Laboratory data

Q: What superconducting temperature has been measured for Bi2Sr2CaCu2O8?
A: 90.4 K.

Q: What superconducting temperature has been measured for NbSn2?
A: 2.65 K.

Q: What superconducting temperature has been measured for Pb3Sr4Ca2Cu5O15?
A: 101 K.

Task: give the experimental result for AuAl2.
Answer: superconducting temperature 0.1613 K

Q: What superconducting temperature has been measured for BaPb0.8Bi0.2O3 (perovskite, abrupt conductivity rise)?
A: 11 K.

Q: What superconducting temperature has been measured for Bi3Rh (orthorhombic (NiB3 type))?
A: 3.2 K.

Task: give the experimental result for YBa2Cu3O7 (film, zero resistance, a-axis oriented CVD film).
Answer: superconducting temperature 87 K

Q: What superconducting temperature has been measured for Ba0.13O3W (tetragonal)?
A: 1.9 K.

Q: What superconducting temperature has been measured for PbTl2?
A: 4.09 K.

Q: What superconducting temperature has been measured for Mo (Im-3m, bcc)?
A: 0.92 K.

Q: What superconducting temperature has been measured for NbO (approximate value)?
A: 1.5 K.

Task: give the experimental result for BSr2Ca2Cu3O9 (P4/mmm, maximum Tc).
Answer: superconducting temperature 75 K

Task: give the experimental result for IrNb3.
Answer: superconducting temperature 1.7 K

Task: give the experimental result for NbO (NaCl type with vacancies, 25% vacancies).
Answer: superconducting temperature 1.4 K

Task: give the experimental result for Eu0.75Y0.25Ba2Cu3O7 (oxygen content 7-x).
Answer: superconducting temperature 96 K

Task: give the experimental result for BaPb0.75Bi0.25O3 (perovskite).
Answer: superconducting temperature 11.7 K

Task: give the experimental result for Tl2(Ba0.8Sr0.2)2Ca2Cu3O10 (I4/mmm, ceramic, Tl-2223, zero resistivity; nominal formula, Tl content 1.76).
Answer: superconducting temperature 119 K

Task: give the experimental result for YBa2Cu3O6.88 (polycrystal, zero resistance; c-axis oriented grains, minor Y2BaCuO5; oxygen content estimated from thermopower).
Answer: superconducting temperature 92.5 K

Task: give the experimental result for Nb3Sn0.9Tl0.1 (Pm-3n, A15).
Answer: superconducting temperature 18.25 K

Q: What superconducting temperature has been measured for LiFeAs (111-type)?
A: 18 K.

Task: give the experimental result for YBa2Cu3O7 (orthorhombic, oxygen content given only as 7-x).
Answer: superconducting temperature 92 K

Q: What superconducting temperature has been measured for HgBa2Ca4Cu5O12 (Hg-1245, onset, annealed in 2000 bar oxygen at 300 C, optimally doped)?
A: 111 K.

Task: give the experimental result for Nb3Sn (Pm-3n, A15, onset, shock-synthesised from powders).
Answer: superconducting temperature 16.7 K

Task: give the experimental result for Nb3Sn.
Answer: superconducting temperature 17.95 K